Experimental results

## ZnO (at 1058.2 nm, chi(2)xzx, equal to 2 d15)
Experimental results
second-harmonic coefficient: 4.6 pm/V

## GaSe (at 10600 nm, d22, absolute value, measured relative to CdSe d31)
Experimental results
second-harmonic coefficient: 54 pm/V

## LiInS2 (d33)
Experimental results
second-harmonic coefficient: 18 pm/V

## AlSb (at 1058 nm, cubic, d14)
Experimental results
second-harmonic coefficient: 49 pm/V

## Ca4GdO(BO3)3 (at 1064.2 nm, d32)
Experimental results
second-harmonic coefficient: 2.26 pm/V

## CsTiOAsO4 (at 1064 nm, d31)
Experimental results
second-harmonic coefficient: 2.1 pm/V

## ZnTe (d14)
Experimental results
second-harmonic coefficient: 90 pm/V

## ZnGeP2 (nonlinear coefficient d_NL)
Experimental results
second-harmonic coefficient: 75 pm/V